Experiment gives CoCr0.175Ga0.825 (quenched) a Curie-Weiss temperature of 200 K.

Experiment gives La0.03Eu0.97B6 a Curie-Weiss temperature of 20 K.

Experiments find that (N2H5)2Cr(SO4)2(H2O) has a Curie-Weiss temperature of -5 K.

Experiment gives Zr40Cu57Fe3 (amorphous, melt-quenched foil, host susceptibility subtracted) a Curie-Weiss temperature of -3.5 K.